HfMo₂ is a metallic conductor, and has no forbidden gap. With a forbidden gap of 1.8 eV, Hf₃N₄ is a semiconductor.